Experimental results

compound & method & unit cell \\
\hline
RbHo2Fe4As4O2 (I4/mmm, 12442) & experiment & a = 3.869 Å, c = 31.242 Å \\
Pu (γ, face-centred orthorhombic, phase stable above 207 C) & experiment & a = 3.159 Å, b = 5.768 Å, c = 10.162 Å \\
U5Ge3 (P63/mcm, Mn5Si3 type) & experiment & a = 8.577 Å, c = 5.791 Å \\
ZnS (4H) & experiment & a = 3.806 Å, c = 12.44 Å \\
V0.57C0.43 (Fm-3m, NaCl type, carbon-poor limit of VC phase, approximate composition) & experiment & a = 4.136 Å \\
TiZn2 (hexagonal) & experiment & a = 5.074 Å, c = 8.227 Å \\
NaMnO2 (β) & experiment & a = 2.86 Å, b = 6.34 Å, c = 4.79 Å \\
Ag3Pb10Sb8As11S40 (barikaite) & experiment & a = 8.533 Å \\
Ni0.604P0.027Sn0.369 (P63/mmc, Ni3Sn2 HT, InNi2 type, annealed at 850 C, composition by EPMA) & experiment & a = 4.065 Å, c = 5.166 Å \\
Sn24P19.3Cl0.8I7.2 (Pm-3n, type I clathrate) & experiment & a = 10.933 Å \\
Mg0.9237Co0.0763O (Fm-3m, powder, rock salt (MgO type), high-surface-area powder, outgassed at 700 C in vacuo) & experiment & a = 4.216 Å \\
CoNdSi2 (powder, CeNiSi2 type, 1.36 K) & experiment & a = 4.119 Å, b = 16.424 Å, c = 4.034 Å \\
Al2SiO5 (kyanite) & experiment & a = 7.119 Å, b = 7.847 Å, c = 5.572 Å \\
Pb2Sb2S5 (monoclinic) & experiment & c = 4.3 Å \\
Fe7S8 (monoclinic pyrrhotite) & experiment & a = 12.78 Å, b = 6.86 Å, c = 11.9 Å \\
LaH3 (fcc) & experiment & a = 5.604 Å \\
NaAlSi2O6(H2O) (analcime) & experiment & a = 13.72 Å \\
FeB4U (YCrB4 type) & experiment & a = 5.786 Å, b = 11.41 Å, c = 3.451 Å \\
Cd(OH)2 & experiment & a = 3.475 Å, c = 4.67 Å \\
Ca3Eu(PO4)3 (I-43d, powder, eulytite) & experiment & a = 9.867 Å \\
Ne (Fm-3m, fcc, temperature taken from companion density table, 4 K) & experiment & a = 4.46 Å \\
SrS (Fm-3m, B1) & experiment & a = 6.04 Å \\
Sm3Sc2Al3O12 (Ia-3d) & experiment & a = 12.495 Å \\
Cr2GeC (MAX phase) & experiment & a = 2.954 Å, c = 12.08 Å \\
NpB2C (R-3m, ThB2C type) & experiment & a = 6.532 Å, c = 10.769 Å \\
UN0.82C0.18 & experiment & a = 4.904 Å \\
Sm6Co2Ga (Ho6Co2Ga type) & experiment & a = 9.42 Å, b = 9.636 Å, c = 10.031 Å \\
TiPt (α, B19) & experiment & b = 2.73 Å \\
Co (Fm-3m, fcc, near the hcp-fcc transformation point, 700 K) & experiment & a = 3.544 Å \\
CsHgGdSe3 (orthorhombic, 153 K) & experiment & a = 4.276 Å, b = 15.877 Å, c = 11.114 Å \\
FeF3 & experiment & a = 5.23 Å \\
Nb3Sb (Pm-3n, β-W) & experiment & a = 5.264 Å \\